Reported measurements

As measured, MnCl2 (re-evaluation of measured enthalpy-temperature curves) is found to have a heat of fusion of 37.53 kJ/mol.
As measured, Al is found to have a heat of fusion of 10.63 kJ/mol.